{"formula": "SrYb2O4 (Pnma, CaFe2O4 type, shortest of several, for Sr-O)", "source": "measured", "bond length [Å]": 2.56}
{"formula": "Mo5Si3 (I4/mcm, W5Si3 type, Mo 4b chain spacing, half of lattice parameter c, for Mo-Mo, along c)", "source": "measured", "bond length [Å]": 2.452}